Nb (bcc) by measurement -> vacancy migration energy 0.95 eV
Si (doubly positive vacancy, low-resistivity p-type) by measurement -> vacancy migration energy 0.32 eV
Au (single vacancy) by measurement -> vacancy migration energy 0.8 eV
Fe (α (bcc), irradiated sample) by measurement -> vacancy migration energy 0.55 eV
RbN3 (for Rb, in the basal plane) by measurement -> vacancy migration energy 0.9 eV
W (Im-3m, bcc) by measurement -> vacancy migration energy 1.8 eV
MgO (periclase, from O diffusion, taken as migration enthalpy, for O) by measurement -> vacancy migration energy 2.43 eV
GaAs (tentative assignment of annealing stage, for As) by measurement -> vacancy migration energy 1 eV